Reported measurements

composition	zone-centre LO phonon (measured) [cm⁻¹]
CdTe (polished on pitch, 80 K)	171